{"formula": "Al(OH)3 (gibbsite, given as specific gravity)", "source": "experimental", "density [g/cm³]": 2.42}
{"formula": "BaMnF4 (Cmc21, orthorhombic, 298 K)", "source": "experimental", "density [g/cm³]": 4.634}
{"formula": "Pu (C2/m, β, 463 K)", "source": "experimental", "density [g/cm³]": 17.7}
{"formula": "K2BaThO4 (Fm-3m, disordered NaCl type, X-ray density)", "source": "experimental", "density [g/cm³]": 5.47}
{"formula": "Cr (given as specific gravity)", "source": "experimental", "density [g/cm³]": 7.1}
{"formula": "Al2(SO4)3(H2O)18 (alunogen)", "source": "experimental", "density [g/cm³]": 1.65}
{"formula": "RuP2 (Pnnm, loellingite, 298 K)", "source": "experimental", "density [g/cm³]": 6.256}
{"formula": "Al2O3 (γ)", "source": "experimental", "density [g/cm³]": 3.5}
{"formula": "SnTe (1041 K)", "source": "experimental", "density [g/cm³]": 6.145}
{"formula": "Li4HgSn2Se7 (monoclinic, calculated from X-ray cell, 153 K)", "source": "experimental", "density [g/cm³]": 4.764}
{"formula": "MgSiO3 (clinoenstatite, monoclinic)", "source": "experimental", "density [g/cm³]": 3.19}
{"formula": "FeB (orthorhombic)", "source": "experimental", "density [g/cm³]": 6.7}
{"formula": "Al2(SO4)3(H2O)18 (alunogen, 298 K)", "source": "experimental", "density [g/cm³]": 1.77}
{"formula": "Ge (given as specific gravity, 298 K)", "source": "experimental", "density [g/cm³]": 5.327}
{"formula": "TiO2 (Pbca, brookite)", "source": "experimental", "density [g/cm³]": 4.14}
{"formula": "KAlSi3O8 (P-1, microcline)", "source": "experimental", "density [g/cm³]": 2.6}
{"formula": "MgO (420 K)", "source": "experimental", "density [g/cm³]": 3.5612}
{"formula": "BeB12 (δ, theoretical density)", "source": "experimental", "density [g/cm³]": 2.42}
{"formula": "La2S3 (cubic, 298 K)", "source": "experimental", "density [g/cm³]": 4.9}
{"formula": "BN (hexagonal (B12))", "source": "experimental", "density [g/cm³]": 2.25}
{"formula": "Ge (grey-white form)", "source": "experimental", "density [g/cm³]": 5.3}
{"formula": "NH4ZnBP2O8 (triclinic)", "source": "experimental", "density [g/cm³]": 2.687}
{"formula": "VN0.4 (hexagonal)", "source": "experimental", "density [g/cm³]": 5.98}
{"formula": "GaN (298 K)", "source": "experimental", "density [g/cm³]": 6.15}
{"formula": "C (P63/mmc, graphite, specific gravity of mineral)", "source": "experimental", "density [g/cm³]": 2.25}
{"formula": "Na2GeSe3 (monoclinic, second modification, experimental density)", "source": "experimental", "density [g/cm³]": 3.76}
{"formula": "SiC (ceramic, α, theoretical density)", "source": "experimental", "density [g/cm³]": 3.2}
{"formula": "Cd3As2 (P42/nmc, D5_9)", "source": "experimental", "density [g/cm³]": 6.25}
{"formula": "As2S2 (α, 292 K)", "source": "experimental", "density [g/cm³]": 3.506}
{"formula": "CaAl2Si2O8 (anorthite, triclinic)", "source": "experimental", "density [g/cm³]": 2.77}
{"formula": "Pb3MnH(AsO3)3 (trigonite)", "source": "experimental", "density [g/cm³]": 6.1}
{"formula": "SiC", "source": "experimental", "density [g/cm³]": 3.145}